CuHgSCl's band gap is 1.52 eV. For copper antimony disulfide, $E_g$ = 1.5 eV. The accepted value for the band gap of Ba₃S(GeOS₃) is about 3.63 eV. Cu₂SrSiS₄ ($E_g$ = 3.04 eV) is a wide-gap material.